Laboratory data

## VF3
Measured results
melting point: 1400 °C

## CdLa4S7 (incongruent)
Measured results
melting point: 1627 °C